Measured properties

Experiment gives ZnS (polarised along [1-10], along [110], 300 K) a transverse speed of sound of 2.09 km/s. Experiment gives CaWO4 (tetragonal, Hill average of measured adiabatic single-crystal elastic constants, 295 K) a transverse speed of sound of 2.465 km/s. Experiment gives Mg2SiO4 (forsterite, displacement along [0-11], along [011]) a transverse speed of sound of 4.727 km/s. Experiments find that BaMnF4 (orthorhombic, along a, 298 K) has a transverse speed of sound of 1.93 km/s.